According to lab measurements, Si (chemically prepared surface, with Au, 300 K) has a Schottky barrier for holes of 0.25 eV. According to lab measurements, Si ((111) face, p-type, substrate heated during metal deposition, with Au) has a Schottky barrier for holes of 0.34 eV.